Measured properties

When NiAs3 (skutterudite) is measured, the density is 6.4 g/cm³.

When Os (printed as specific gravity) is measured, the density is 23 g/cm³.

When TbN (cubic) is measured, the density is 9.6 g/cm³.

Researchers measured SrI2 and found that its density is 4.5 g/cm³.

When CuSO4(H2O)5 (P-1, chalcanthite) is measured, the density is 2.3 g/cm³.

When Fe (Im-3m, bcc, high-purity iron, 293 K) is measured, the density is 7.9 g/cm³.

When Dy (hexagonal) is measured, the density is 8.5 g/cm³.

When NbF5 (C2/m, monoclinic, calculated from X-ray cell) is measured, the density is 3.5 g/cm³.

Researchers measured CdGeAs2 (amorphous, 298 K) and found that its density is 5.7 g/cm³.

Researchers measured KMgCl3(H2O)6 (Pnna, carnallite) and found that its density is 1.6 g/cm³.

When Se is measured, the density is 4.8 g/cm³.

Researchers measured Na2Ga2SnS6 (α, orthorhombic) and found that its density is 3.1 g/cm³.

When Ag2S (acanthite, specific gravity of mineral) is measured, the density is 7.3 g/cm³.

When C60 (fullerite) is measured, the density is 1.6 g/cm³.

Researchers measured Rb2In4O7 (P-31m, directly measured density) and found that its density is 6 g/cm³.

When SrMoO4 (298 K) is measured, the density is 4.7 g/cm³.

Researchers measured BaSO4 (Pnma, barite, 308 K) and found that its density is 4.5 g/cm³.

Researchers measured Cu (specific gravity relative to water) and found that its density is 8.9 g/cm³.

When BeMg3Al8O16 (taaffeite, natural gem, given as specific gravity) is measured, the density is 3.6 g/cm³.

When Mg3Al2Si3O12 (Ia-3d, pyrope, printed as specific gravity) is measured, the density is 3.6 g/cm³.

When MoS2 (molybdenite, hexagonal) is measured, the density is 5.1 g/cm³.

Researchers measured CuInTe2 (298 K) and found that its density is 6 g/cm³.

When VP2 is measured, the density is 4.6 g/cm³.

When MgCl2 is measured, the density is 2.3 g/cm³.